Laboratory data

CdS (at 1 atm S2 pressure, varies as p(S2)^(1/2), for S) | experimental | diffusion prefactor D0 0.011 cm²/s
Mg (polycrystal, for U, 773 to 893 K) | experimental | diffusion prefactor D0 1.6e-05 cm²/s
Ag (volume diffusion, approximate value, for Ag) | experimental | diffusion prefactor D0 0.12 cm²/s
Pd (for H) | experimental | diffusion prefactor D0 0.0061 cm²/s